Measured properties

| formula | superconducting temperature [K], experimental |
|---|---|
| Nb3Ge (Pm-3n, A15, splat-cooled, disordered A15) | 17 |